Laboratory data

When K2PbNi(NO2)6 (cubic) is measured, the unit cell is a = 10.58 Å.
Researchers measured Ho3Ni7B2 (P63/mmc, 298 K) and found that its unit cell is c = 14.285 Å.
When Ni3Ti (η, hexagonal) is measured, the unit cell is a = 5.093 Å, c = 8.276 Å.
Researchers measured Pr10O18 (monoclinic) and found that its unit cell is a = 6.7 Å, b = 19.3 Å, c = 15.5 Å.